Reported measurements

By experiment, one obtains for Bi2O3 (β, tetragonal, 916 K) a unit cell of a = 7.738 Å, c = 5.731 Å.
By experiment, one obtains for RhSbSe (pyrite type, ordered, 298 K) a unit cell of a = 6.176 Å.
By experiment, one obtains for Cr3In8S15 (spinel, CrS-In2S3 solid solution) a unit cell of a = 10.61 Å.
Measurements on SiO2 (β-tridymite, 678 K) yield a unit cell of a = 5.046 Å, c = 8.256 Å.
By experiment, one obtains for SrFeO3 (perovskite type) a unit cell of a = 3.869 Å.
By experiment, one obtains for Sr(Cr0.67U0.33)O3 ((NH4)3FeF6 type) a unit cell of a = 8 Å.
Measurements on Eu3S4 (300 K) yield a unit cell of a = 8.532 Å.
By experiment, one obtains for ZnIn2S4 (polytype IIIb) a unit cell of a = 3.85 Å, c = 37.02 Å.
Measurements on Fe2O3 (R-3c, powder, hematite, phase within coal bottom ash) yield a unit cell of a = 5.048 Å, c = 13.793 Å.
By experiment, one obtains for Pr2Fe17 (R-3m, polycrystal, rhombohedral, 300 K) a unit cell of a = 8.585 Å, c = 12.466 Å.
Measurements on Ag2O (cuprite type, 298 K) yield a unit cell of a = 4.736 Å.
By experiment, one obtains for Sn4Pb4FeSb2S15 (incaite, pseudo-hexagonal layer of misfit structure) a unit cell of b = 3.66 Å, c = 69.85 Å.
By experiment, one obtains for Fe3SnC (Pm-3m, perovskite) a unit cell of a = 3.86 Å.
By experiment, one obtains for PuRu (Pm-3m, CsCl type) a unit cell of a = 3.363 Å.
By experiment, one obtains for Ti (Im-3m, BCC, phase stable above 882 C) a unit cell of a = 3.32 Å.
By experiment, one obtains for Cu2HgGeS4 (high-temperature orthorhombic) a unit cell of a = 7.681 Å.
By experiment, one obtains for Ni (fcc) a unit cell of a = 3.514 Å.
Measurements on RbBa2C60 (Fm-3m, fcc) yield a unit cell of a = 14.21 Å.
By experiment, one obtains for CeAs (Fm-3m, NaCl type (B1)) a unit cell of a = 6.06 Å.
Measurements on KAl2(AlSi3O10)(OH)2 (muscovite-2M2) yield a unit cell of a = 9.017 Å, b = 5.21 Å, c = 20.437 Å.
Measurements on Ca(UO2)2(SiO3OH)2(H2O)5 (uranophane) yield a unit cell of a = 15.97 Å, b = 7.07 Å, c = 6.68 Å.
By experiment, one obtains for Sr2SmSbO6 (tetragonal) a unit cell of a = 8.335 Å, c = 8.295 Å.
By experiment, one obtains for Dy2SiO4Se (orthorhombic) a unit cell of a = 6.036 Å, b = 6.964 Å, c = 10.812 Å.
Measurements on GdCo11.5Fe0.5B6 (R-3m, SrNi12B6 type, 200 K) yield a unit cell of a = 9.446 Å, c = 7.436 Å.